Values from experiment

composition	melting point (experimental) [°C]
Bi2Se3 (R-3m, trigonal)	710
BaZr2F10 (liquidus temperature)	590
K2HgI4	173
Na2B4O7(H2O)10 (borax)	75
Fe0.88Ge0.12 (bcc, solidus temperature)	1347
NbO2	1901
Tl2SnSe3 (congruent)	462
AlCl3 (boils/sublimes at 180.5 C, below melting point)	192.4
Si2Br6 (orthorhombic)	95
CaSiO3	1540
Ba2.7Ga5.4Ge3.6S18 (trigonal)	977
SnS2 (approximate, maximum melting point, under about 40 atm S2)	870
Mn3O4 (α)	1590
K2BPO5	885
Al2O3	2038
Fe (approximate)	1540
Dy2SiO5	1929
RbBr	690
ReOF5	43.8
FeCl2	683
K	59.7
ZrC (Fm-3m, B1)	3550
Al2O3	2045
PbSiO3 (alamosite, monoclinic)	766
Ga2Mg (incongruent)	285
Si3H8	-117.2
K0.36Na1.64WO4 (solid solution at melting-curve minimum)	646
PF5	-93.7
LiBO2	849
NbB2 (melting or dissociation, not distinguished)	3000
Al (cubic)	660.1
Ce2O3	2250